Measured properties

composition, source, thermal conductivity [W/(m K)]
"B4C (ceramic, approximate, 298 K)", measured, 30
"Si3N4 (ceramic, hot-pressed, porosity below 0.19%, 773 K)", measured, 18
"Th (polycrystal, 973.2 K)", measured, 58
ZnGeP2 (chalcopyrite), measured, 35